Experiment gives Nd (373 K) a thermal conductivity of 16.7 W/(m K).
Experiments find that Hf0.65Zr0.35Ni0.85Pt0.15Sn0.98Sb0.02 (polycrystal, half-Heusler, lattice part, approximate, levitation melted and spark plasma sintered) has a thermal conductivity of 3.2 W/(m K).
Experiments find that Au (fcc, 273 K) has a thermal conductivity of 311 W/(m K).
Experiment gives NbC (Fm-3m, ceramic, NaCl type, 293 K) a thermal conductivity of 14.24 W/(m K).
Experiment gives Os (polycrystal, 80 K) a thermal conductivity of 140 W/(m K).
Experiments find that SiC (ceramic, 1273 K) has a thermal conductivity of 21 W/(m K).
Experiment gives SiO2 (amorphous, film, evaporated, low density 2040 kg/m3, 298 K) a thermal conductivity of 0.72 W/(m K).
Experiment gives Cu0.893Ni0.107 (composition converted from wt%, 293 K) a thermal conductivity of 58.2 W/(m K).
Experiment gives H2O (ice, 173 K) a thermal conductivity of 3.489 W/(m K).
Experiment gives Y2O3 (ceramic, bcc, 99.8% pure, density 4.50 g/cm3, 293 K) a thermal conductivity of 8 W/(m K).
Experiments find that UO2.05 (4.7% porosity, 1070 K) has a thermal conductivity of 2.43 W/(m K).
Experiments find that Au0.504Ag0.496 (approximate, composition from weight percent, 273 K) has a thermal conductivity of 61 W/(m K).
Experiment gives Al2O3 (sapphire, along a) a thermal conductivity of 32 W/(m K).
Experiments find that Gd5Si2Ge2 (298 K) has a thermal conductivity of 5.8 W/(m K).
Experiments find that SiC (ceramic) has a thermal conductivity of 93 W/(m K).
Experiment gives Ti (commercial-purity titanium, 1173 K) a thermal conductivity of 24.5 W/(m K).